| formula | Curie temperature [K], measured |
|---|---|
| Co0.0049Pd0.9951 (mean of Gaussian distribution of Curie temperatures) | 18.7 |
| Gd3Fe5O12 | 564 |
| Mn2SnO4 (Fd-3m, spinel) | 58 |
| Fe (Im-3m, α) | 1041 |
| TmFe11Ti (I4/mmm, ThMn12 type) | 496 |
| MnBi (P63/mmc, NiAs type, magnetism disappears abruptly on heating) | 630 |
| MnP (distorted NiAs type, transforms to screw state below 47 K) | 291 |
| Ce0.4Pr0.6Al2 (in a field of 19 kOe) | 23 |
| Co0.8Zn0.2Fe2O4 (ceramic) | 647 |
| Cr0.92V0.08O2 | 344 |
| GdGa (Cmcm, CrB type) | 183 |
| YFe10.8Ti1.2 (I4/mmm, ThMn12 type) | 520 |
| NiMnSb (half-Heusler C1b) | 770 |
| Y2.07Gd0.9Dy0.03Fe5O12 (polycrystal, garnet) | 560 |
| Fe3Se4 (NiAs-type) | 314 |
| Sr2FeMoO6 (I4/m, polycrystal, double perovskite, tetragonal I4/m, 78.07% Fe/Mo order) | 438 |
| Pr2Fe14B (tetragonal) | 569 |
| TbFe4P12 (Im-3, filled skutterudite) | 10 |
| NiFe2O4 | 865 |
| NiPtF6 | 8 |
| Er2Co7B3 | 320 |
| Gd4Sb3 (anti-Th3P4 type (anti D7_3)) | 260 |
| SrRuO3 (bulk material, approximate) | 160 |
| UGa2 | 125 |